{"formula": "Ge0.99Mn0.01Te", "source": "experimental", "magnetic order": "ferromagnetic"}
{"formula": "Er6Mn23 (Fm-3m, Th6Mn23 type)", "source": "experimental", "magnetic order": "ferrimagnetic"}
{"formula": "FeNi3 (ordered alloy)", "source": "experimental", "magnetic order": "ferromagnetic"}
{"formula": "MnO (at low temperature)", "source": "experimental", "magnetic order": "antiferromagnetic"}
{"formula": "Eu0.8Y0.2MnO3 (cone-like, incommensurate modulation)", "source": "experimental", "magnetic order": "antiferromagnetic"}
{"formula": "TbCu2Si2", "source": "experimental", "magnetic order": "antiferromagnetic"}
{"formula": "UBiTe (P4/nmm, ZrSiS type)", "source": "experimental", "magnetic order": "ferromagnetic"}
{"formula": "Sr2NiWO6 (I4/m, powder, tetragonal double perovskite, nanocrystalline, 49 nm crystallites)", "source": "experimental", "magnetic order": "antiferromagnetic"}
{"formula": "BaZn1.5Fe16.5O27 (W-type hexaferrite)", "source": "experimental", "magnetic order": "ferrimagnetic"}
{"formula": "Tb(Co0.2Ni0.8)2B2C (collinear, q = (1/2,0,1/2))", "source": "experimental", "magnetic order": "antiferromagnetic"}
{"formula": "YbB2 (P6/mmm, AlB2 type)", "source": "experimental", "magnetic order": "antiferromagnetic"}
{"formula": "UCoGe (oP12, coexists with superconductivity)", "source": "experimental", "magnetic order": "ferromagnetic"}
{"formula": "FeCl2 (metamagnetic, ferromagnetic in strong fields)", "source": "experimental", "magnetic order": "antiferromagnetic"}
{"formula": "La0.67Ca0.33Mn0.50Cr0.50O3 (5 K)", "source": "experimental", "magnetic order": "ferromagnetic"}
{"formula": "Fe2O3 (γ, maghemite, defective spinel)", "source": "experimental", "magnetic order": "ferrimagnetic"}
{"formula": "NaCoF3 (Pnma)", "source": "experimental", "magnetic order": "antiferromagnetic"}
{"formula": "EuTi0.8Nb0.2O3 (perovskite)", "source": "experimental", "magnetic order": "ferromagnetic"}
{"formula": "Dy0.93Y0.07 (polycrystal)", "source": "experimental", "magnetic order": "ferromagnetic"}
{"formula": "GdPd2Si2 (I4/mmm, ThCr2Si2 type)", "source": "experimental", "magnetic order": "antiferromagnetic"}
{"formula": "UAsSe", "source": "experimental", "magnetic order": "ferromagnetic"}
{"formula": "YBaFe2O5 (Pmma, charge-ordered orthorhombic)", "source": "experimental", "magnetic order": "antiferromagnetic"}
{"formula": "Er0.8Pr0.2 (polycrystal)", "source": "experimental", "magnetic order": "ferromagnetic"}
{"formula": "Tb6Mn23", "source": "experimental", "magnetic order": "ferrimagnetic"}
{"formula": "TbAgSn", "source": "experimental", "magnetic order": "antiferromagnetic"}